Reported measurements

CeMnO3 (orthorhombic perovskite, 298 K) was studied experimentally, and its unit cell equals a = 5.537 Å, b = 5.557 Å, c = 7.812 Å.

As measured, TlInGe2Se6 (trigonal) is found to have a unit cell of a = 10.18 Å, c = 9.287 Å.

As measured, Yb2PdGe6 (powder, oS72, grown from In flux) is found to have a unit cell of a = 8.15 Å, b = 7.99 Å, c = 21.847 Å.

KB5O8 (β) was studied experimentally, and its unit cell equals a = 7.418 Å.